Measured properties

Ni0.65Fe0.15Co0.20 (film, thin film, magnetisation perpendicular to current) | experimental | resistivity 25 μΩ cm
Fe0.879Si0.121 (α-Fe solid solution, 6.5 wt% Si) | experimental | resistivity 82 μΩ cm
Cr23C6 (cubic) | experimental | resistivity 127 μΩ cm
Al (ideal part, residual resistivity subtracted, corrected for thermal expansion, 200 K) | experimental | resistivity 1.589 μΩ cm
Zr (α, 293 K) | experimental | resistivity 41 μΩ cm
W (film, CVD film) | experimental | resistivity 10.2 μΩ cm
Fe (electrical conductivity, 273 K) | experimental | resistivity 9.09 μΩ cm
Ag (conductivity) | experimental | resistivity 1.59 μΩ cm
NbN | experimental | resistivity 58 μΩ cm
Be (P63/mmc, polycrystal, hcp α, 99.9% pure, 600 K) | experimental | resistivity 13.2 μΩ cm
Rh (fcc) | experimental | resistivity 4.93 μΩ cm
Au0.5Pt0.5 (quenched single-phase solid solution, approximate maximum near 50% Au) | experimental | resistivity 43.5 μΩ cm
PrB6 (melted, single-phase, 298 K) | experimental | resistivity 20 μΩ cm
Ag0.85Cd0.15 (293 K) | experimental | resistivity 4.8 μΩ cm
Cu0.030Au0.970 (1 wt% Cu, 293 K) | experimental | resistivity 3.57 μΩ cm
Mo (1000 K) | experimental | resistivity 23.5 μΩ cm